Reported measurements

| composition | melting point [°C], measured |
|---|---|
| TiC (Fm-3m, B1) | 3150 |
| H4P2O7 (Form I) | 54 |
| LiNO3 | 258 |
| NpN (congruent, at about 10 atm pressure) | 2830 |
| Ca2Fe2O5 | 1440 |
| GaAs | 1240 |
| MnO | 1780 |
| Na4V2O7 | 654 |
| KAlSi3O8 (C2/m, sanidine) | 1150 |
| KrF2(SbF5)2 (approximate) | 50 |
| BBr3 | -46 |
| CeSi2 | 1620 |